Researchers measured LaB6 and found that its work function is 2.3 eV.
Researchers measured Yb (polycrystal) and found that its work function is 2.9 eV.